{"formula": "(K0.47Na0.47Li0.06)0.985Bi0.005NbO3", "source": "measured", "piezoelectric coefficient d33 [pC/N]": 185}
{"formula": "Ba0.95Ca0.05Ti0.92Sn0.08O3 (ceramic, O-T phase boundary, 298 K)", "source": "measured", "piezoelectric coefficient d33 [pC/N]": 568}
{"formula": "K0.42Na0.52Li0.04Ag0.02Nb0.91Ta0.05Sb0.04O3 (ceramic)", "source": "measured", "piezoelectric coefficient d33 [pC/N]": 263}
{"formula": "LiNbO3 (trigonal 3m, 298 K)", "source": "measured", "piezoelectric coefficient d33 [pC/N]": 6}
{"formula": "Bi0.3664Pb0.6336Sc0.3564Ti0.6386Zn0.005O3 (ceramic, near morphotropic phase boundary)", "source": "measured", "piezoelectric coefficient d33 [pC/N]": 520}
{"formula": "Ba0.14K0.4Bi0.44TiO3 (ceramic, perovskite, 298 K)", "source": "measured", "piezoelectric coefficient d33 [pC/N]": 95}
{"formula": "AlN (hexagonal)", "source": "measured", "piezoelectric coefficient d33 [pC/N]": 5}
{"formula": "CaBi4Ti3.975W0.025O15", "source": "measured", "piezoelectric coefficient d33 [pC/N]": 10}
{"formula": "K0.4596Na0.4979Bi0.02125Ag0.02125Nb0.909625Sb0.047875Zr0.0425O3 (ceramic, approximate, poled, at phase boundary)", "source": "measured", "piezoelectric coefficient d33 [pC/N]": 490}
{"formula": "BaTiO3 (ceramic, perovskite, textured by templated grain growth)", "source": "measured", "piezoelectric coefficient d33 [pC/N]": 788}
{"formula": "Bi4Ti3O12 (ceramic, undoped)", "source": "measured", "piezoelectric coefficient d33 [pC/N]": 7}
{"formula": "PbMg0.2167Nb0.4333Ti0.35O3 (ceramic, monoclinic Pm perovskite, poled, hot pressed at 900 C, 0.15 um grain size, 298 K)", "source": "measured", "piezoelectric coefficient d33 [pC/N]": 290}
{"formula": "Na0.49745K0.48755Bi0.015Nb0.97Ti0.03O3 (ceramic, perovskite, sintered at 1100 C for 5 h)", "source": "measured", "piezoelectric coefficient d33 [pC/N]": 190}
{"formula": "(K0.5Na0.5)0.97Bi0.01(Nb0.98Zr0.02)O3 (ceramic, poled at 100 °C)", "source": "measured", "piezoelectric coefficient d33 [pC/N]": 161}
{"formula": "Li0.0582Na0.4559K0.4559Ba0.03Nb0.97Ti0.03O3 (ceramic)", "source": "measured", "piezoelectric coefficient d33 [pC/N]": 128}
{"formula": "Na0.5Bi4.5Ti4O15 (ceramic, bismuth layer structure, m = 4, grain-oriented by hot forging, 0.1 wt% MnCO3 added)", "source": "measured", "piezoelectric coefficient d33 [pC/N]": 33.7}
{"formula": "AlN (P63mc, wurtzite, along c)", "source": "measured", "piezoelectric coefficient d33 [pC/N]": 5.6}
{"formula": "Pb(Mn0.0133Nb0.0267Zr0.4992Ti0.4608)O3 (ceramic, sintered at 1200-1225 C)", "source": "measured", "piezoelectric coefficient d33 [pC/N]": 320}
{"formula": "Na0.49Bi0.49Ba0.02TiO3 (rhombohedral perovskite, poled at 3 kV/mm, maximum, pseudocubic axes, along [110], 298 K)", "source": "measured", "piezoelectric coefficient d33 [pC/N]": 65}
{"formula": "Na0.485K0.485La0.01Nb0.95Ta0.05O3 (ceramic)", "source": "measured", "piezoelectric coefficient d33 [pC/N]": 119}
{"formula": "(Bi0.5Na0.5)0.94Ba0.06TiO3 (film, sol-gel film, printed as pm/V)", "source": "measured", "piezoelectric coefficient d33 [pC/N]": 94}
{"formula": "PbTi0.4606Zr0.5194Cd0.01W0.01O3 (ceramic, poled)", "source": "measured", "piezoelectric coefficient d33 [pC/N]": 180}
{"formula": "Ba0.95Ca0.05TiO3 (ceramic, 3 wt% CaTiO3)", "source": "measured", "piezoelectric coefficient d33 [pC/N]": 135}
{"formula": "InN (P63mc, film, wurtzite)", "source": "measured", "piezoelectric coefficient d33 [pC/N]": 3.12}
{"formula": "Na0.5Bi0.5TiO3 (Eu-doped)", "source": "measured", "piezoelectric coefficient d33 [pC/N]": 86}
{"formula": "Ag3SbS3 (pyrargyrite)", "source": "measured", "piezoelectric coefficient d33 [pC/N]": 62.2}
{"formula": "Na0.44Bi0.47K0.03Ba0.06TiO3 (ceramic, perovskite, rhombohedral and tetragonal coexisting, poled, BaTiO3 added as nanowires, 96.74% dense, 298 K)", "source": "measured", "piezoelectric coefficient d33 [pC/N]": 192}
{"formula": "Ba0.85Ca0.15Ti0.9Zr0.1O3 (ceramic, calcined at 1300 C, sintered at 1540 C)", "source": "measured", "piezoelectric coefficient d33 [pC/N]": 650}
{"formula": "(Pb(Mg0.3333Nb0.6667)O3)0.67(PbTiO3)0.33 (ceramic, randomly oriented ceramic)", "source": "measured", "piezoelectric coefficient d33 [pC/N]": 640}
{"formula": "Bi4Ti3O12 (ceramic, bismuth layer (Aurivillius), approximate, 298 K)", "source": "measured", "piezoelectric coefficient d33 [pC/N]": 18}
{"formula": "Na0.5Bi0.5TiO3 (Eu-doped, poled, 298 K)", "source": "measured", "piezoelectric coefficient d33 [pC/N]": 86}
{"formula": "PbNb2O6 (ceramic, orthorhombic, poled, 89.5% dense, at 120 Hz)", "source": "measured", "piezoelectric coefficient d33 [pC/N]": 71}